compound, source, superconducting temperature [K]
"Bi2Sr2Ca2Cu3O10 (film, Bi-2223, zero resistivity, highest of as-deposited MOCVD films)", measured, 97
Bi2Sr2CaCu2O8 (bulk value), measured, 84
"TiO1.24 (Fm-3m, NaCl type, nominal composition, annealed at 60 kbar and 1300 C)", measured, 2
Ge10Ir4Y5 (Sc5Co4Si10 type), measured, 2.62
"Nb0.6Re0.1Zr0.1Hf0.1Ti0.1 (Im-3m, bcc, onset, 1 mT field)", measured, 5.6
LaO0.88F0.12FeAs (approximate fluorine content), measured, 26
"HgBa2CuO4 (film, Hg-1201, zero resistance, in situ grown c-axis film on SrTiO3)", measured, 40
"Hg (solid, natural isotopic composition)", measured, 4.173
"Ir0.91Se2 (Pa-3, pyrite, approximate, Ir-deficient, high-pressure synthesised)", measured, 6.4
La0.99Gd0.01, measured, 0.6
Ti0.56Zr0.08Nb0.36 (cast and deformed), measured, 9
"La0.8Rh4P12 (Im-3, filled skutterudite)", measured, 13.6
"Ti0.75Tc0.25 (Im-3m, polycrystal, bcc, as-cast)", measured, 2.7
N0.0023Nb0.998, measured, 9.2
YBa2Cu2.97Ni0.03O7 (polycrystal), measured, 85.7
"Rb2KC60 (fcc, sample No. 1, a = 14.336 A)", measured, 24.4
"Tl2Ba2Ca2Cu3O10 (Tl-2223, sealed under 0.03 atm initial oxygen pressure)", measured, 127
"La1.85Sr0.15CuO4 (K2NiF4 type, maximum Tc, at hole concentration 15% of Cu)", measured, 35
DyBa2Cu4O8 (midpoint of specific heat jump), measured, 75.5
"EuBa2Cu3O7 (onset, oxygen content 7-x)", measured, 94.4
La2CuO4 (after plasma oxidation), measured, 40
"Mo82Pt18 (Pm-3n, A15)", measured, 4.6
Ti0.14Zr0.42Hf0.14Nb0.3 (annealed 1 h at 500 C), measured, 7.4
SeTh, measured, 1.7
"HgBa2Ca2Cu3O8 (approximate, normal pressure, unspecified excess oxygen (O8+x))", measured, 135
FeSe (bulk), measured, 9.4
YBa2Cu3O6.6, measured, 53
"TlSrLaCuO5 (P4/mmm, ceramic)", measured, 42
"Tl1.6Ca1.8Ba2Cu3.1O10.1 (Tl2223, body-centered tetragonal)", measured, 125
"YBa2Cu3O7 (ceramic, orthorhombic 1-2-3, transition midpoint; oxygen content 7-delta)", measured, 94.6
Nb2Zr, measured, 10.8
Pd4Se (Pd4Se type), measured, 0.42